Experimental results

formula	unit cell (measured)
Mn (P4132, β)	a = 6.289 Å
Bi2Sr2Ca2Cu3O10	a = 5.4 Å, b = 5.41 Å, c = 37.18 Å
BaCeO3 (perovskite, cubic or pseudocubic perovskite cell)	a = 4.397 Å
Mn0.33Cr0.67S (Fm-3m, rock-salt)	a = 5.15 Å
Sr(Cr0.5Os0.5)O3 (perovskite, (NH4)3FeF6 type)	a = 7.84 Å
HgS (P3221, α, trigonal)	a = 4.14 Å, c = 9.49 Å
PtSnS (orthorhombic)	a = 6.115 Å, b = 6.124 Å, c = 6.097 Å
Ba2Sm8(SiO4)6O2 (P63/m, apatite)	a = 9.62 Å, c = 7.06 Å